According to lab measurements, AgGaSe2 (I-42d, at 10600 nm, chalcopyrite, d36) has a second-harmonic coefficient of 33 pm/V.
In the laboratory, PbTiO3 (at 1064 nm, d15, 4mm phase) shows a second-harmonic coefficient of 33.3 pm/V.
According to lab measurements, LiB3O5 (d31 = d15) has a second-harmonic coefficient of 0.85 pm/V.
According to lab measurements, MgBaF4 (at 1064.2 nm, d33, sign undetermined, measured relative to KDP d36) has a second-harmonic coefficient of 0.009 pm/V.
According to lab measurements, BaMgF4 (d33) has a second-harmonic coefficient of 0.009 pm/V.
In the laboratory, KNbO3 (at 1060 nm, orthorhombic, d33, 298 K) shows a second-harmonic coefficient of -19.5 pm/V.
According to lab measurements, NH4H2PO4 (at 1150 nm, d36) has a second-harmonic coefficient of 0.41 pm/V.
According to lab measurements, GaAs (F-43m, at 4000 nm, zincblende, d14, near 4 um) has a second-harmonic coefficient of 94 pm/V.
In the laboratory, KTiOAsO4 (d24) shows a second-harmonic coefficient of 4.24 pm/V.
According to lab measurements, BaB2O4 (β, d31) has a second-harmonic coefficient of 0.04 pm/V.
In the laboratory, SrBaNb4O12 (at 1060 nm, tetragonal 4mm, d31) shows a second-harmonic coefficient of 5.9 pm/V.
In the laboratory, GaP (F-43m, at 1318 nm, zincblende, d36) shows a second-harmonic coefficient of 59.2 pm/V.
According to lab measurements, AgGaSe2 (at 10600 nm, tetragonal, class -42m, d36) has a second-harmonic coefficient of 37.4 pm/V.
According to lab measurements, KH2PO4 (I-42d, at 1064 nm, d36) has a second-harmonic coefficient of 0.39 pm/V.
According to lab measurements, GdCa4O(BO3)3 (d32) has a second-harmonic coefficient of 2.23 pm/V.
In the laboratory, LiNbO3 (at 1058 nm, d31, stoichiometric (Li/Nb = 1.000)) shows a second-harmonic coefficient of -4.64 pm/V.
According to lab measurements, LiH2PO3 (at 1064 nm, d33, relative to quartz d11) has a second-harmonic coefficient of 0.43 pm/V.
In the laboratory, PbTiO3 (d31) shows a second-harmonic coefficient of 35.3 pm/V.
In the laboratory, AgGaGe5Se12 (orthorhombic, d31) shows a second-harmonic coefficient of 29 pm/V.
According to lab measurements, NH4H2PO4 (d14) has a second-harmonic coefficient of 0.63 pm/V.
According to lab measurements, YCa4O(BO3)3 (at 1064.2 nm, d12) has a second-harmonic coefficient of 0.34 pm/V.
In the laboratory, LiTaO3 (d33) shows a second-harmonic coefficient of 10.7 pm/V.
According to lab measurements, LiTaO3 (at 1058 nm, d33) has a second-harmonic coefficient of -16.4 pm/V.
According to lab measurements, LiNbO3 (at 852 nm, d31, absolute value, 5 mol% MgO-doped) has a second-harmonic coefficient of 4.9 pm/V.